Values from experiment

Co2HfAl (Heusler) by measurement -> saturation moment per atom 0.205 μB
UCoGe (approximate, spontaneous, extrapolated to zero field, well below superconducting transition) by measurement -> saturation moment per atom 0.013 μB